By experiment, one obtains for Ag2SiS3 (monoclinic) a unit cell of a = 6.671 Å, b = 6.657 Å, c = 13.175 Å. Measurements on Cu2O yield a unit cell of a = 4.27 Å.